Reported measurements

V3Al (Pm-3n, A15) | measured | unit cell a = 4.829 Å
PrO2 (cubic) | measured | unit cell a = 5.401 Å